How wide is the forbidden gap in La3SnGa5O14? It's 4.6 eV. CsInSnS4's forbidden gap is about 2.92 eV.